formula & method & Vickers hardness [kgf/mm²] \\
\hline
WC (microhardness) & experiment & 2450 \\